Reported measurements

compound, source, density [g/cm³]
"IrSbSe (pyrite-type derivative, ordered, 298 K)", lab-measured, 11.04